- Pt0.947W0.053 (5 wt% W): melting point (lab-measured) 1845 °C
- NiO: melting point (lab-measured) 1980 °C
- Tl4SnS4 (congruent): melting point (lab-measured) 450 °C
- Na2In2GeS6 (monoclinic, congruent, approximate): melting point (lab-measured) 705 °C
- Ba3Yb2F12 (incongruent): melting point (lab-measured) 995 °C
- Pt0.826Rh0.174 (nominal 10 wt% Rh): melting point (lab-measured) 1853 °C
- Ca(NO3)2(H2O)4: melting point (lab-measured) 42.3 °C
- Co2SiO4: melting point (lab-measured) 1415 °C
- UB12 (Fm-3m, D2f): melting point (lab-measured) 2235 °C
- YB4 (tetragonal): melting point (lab-measured) 2800 °C
- CF4: melting point (lab-measured) -184 °C
- HBr(H2O)4 (solid): melting point (lab-measured) -55.8 °C